Values from experiment

Experiment gives SrO (cubic, 300 K) a density of 4.99 g/cm³. Experiment gives Al2O3 (rhombohedral, 293 K) a density of 3.965 g/cm³.